## HgSb4S8 (livingstonite, shortest bond at Sb(I) site, for Sb-S)
Experimental results
bond length: 2.5 Å

## Xe (fcc, for Xe-Xe)
Experimental results
bond length: 4.3 Å

## MnAs (NiAs type, for Mn-As)
Experimental results
bond length: 2.6 Å

## LaRe2Si2 (Imma, for Re-Si)
Experimental results
bond length: 2.5 Å

## N2H6SO4 (P212121, N(2)-H(6), uncorrected for riding motion, for N-H)
Experimental results
bond length: 0.95 Å

## SiS2 (low-pressure phase, for Si-S)
Experimental results
bond length: 2.1 Å

## Cs0.9(UO2)OCl0.9 (mean of 5 O, for Cs-O)
Experimental results
bond length: 3.1 Å

## NaNH4SO4(H2O)2 (P212121, lecontite, phase I, Na-O(4), for Na-O, 298 K)
Experimental results
bond length: 2.5 Å

## Li7Sn2 (Cmmm, Ge2Li7 type, shortest, for Li-Sn)
Experimental results
bond length: 2.8 Å

## Pd2OCl2 (I41/amd, for Pd-Cl)
Experimental results
bond length: 2.3 Å

## TiO2 (P42/mnm, rutile, four equatorial bonds of octahedron, for Ti-O)
Experimental results
bond length: 1.9 Å

## CsNb3SBr7 (P21/c, within Nb3 cluster, for Nb-Nb)
Experimental results
bond length: 2.9 Å

## NaBr (for Na-Br)
Experimental results
bond length: 3 Å

## LuN (Fm-3m, NaCl type (B1), for Lu-N)
Experimental results
bond length: 2.4 Å

## MoO3 (Pnma, orthorhombic layer structure, Pbnm, shortest of several unequal Mo-O distances, for Mo-O, 298 K)
Experimental results
bond length: 1.7 Å

## Ca2P2O7(H2O)2 (P-1, mean over first distinct CaO7 group, for Ca-O)
Experimental results
bond length: 2.4 Å

## GeO2 (rutile type, four of the six M-X bonds, for Ge-O)
Experimental results
bond length: 1.9 Å

## NH4MnF4(H2O)2 (C2/c, shorter equatorial bond, for Mn-F)
Experimental results
bond length: 1.8 Å

## BaCd(PO3)4 (P21/c, polymetaphosphate, mean over 6-coordinate Cd site, for Cd-O)
Experimental results
bond length: 2.3 Å

## P3N3Cl6 (Pnma, cyclic trimer, orthorhombic, molecular crystal, for P-Cl)
Experimental results
bond length: 2 Å

## Lu5Pd4Ge8 (P21/m, shortest, Ge1-Ge2, for Ge-Ge)
Experimental results
bond length: 2.5 Å

## LiCu2Sn (P63/mmc, powder, ReB3-type superstructure, for Li-Cu)
Experimental results
bond length: 2.6 Å

## MnSiN2 (Pna21, wurtzite-related, mean of 4 bonds, for Si-N)
Experimental results
bond length: 1.8 Å

## CoAs3 (cubic CoAs3 type, shorter edge of As4 ring, for As-As)
Experimental results
bond length: 2.5 Å